When NaH is measured, the formation enthalpy is -59.6 kJ/mol.

Researchers measured NiSeO3(H2O)2 (amorphous, 298.15 K) and found that its formation enthalpy is -1107.2 kJ/mol.

Researchers measured BeCl2 (beta) and found that its formation enthalpy is -496.22 kJ/mol.

Researchers measured BaO2 (298 K) and found that its formation enthalpy is -629.7 kJ/mol.